H2O (P63/mmc, ice Ih, 250 K) was studied experimentally, and its shear modulus equals 3.3 GPa.